Experimental results

FeCO3 (siderite, 298 K) | experimental | heat capacity 19.63 cal/(mol K)
Bi | experimental | heat capacity 6.41 cal/(mol K)
CaMgSi2O6 (298 K) | experimental | heat capacity 39.8 cal/(mol K)
PtTe (298 K) | experimental | heat capacity 11.93 cal/(mol K)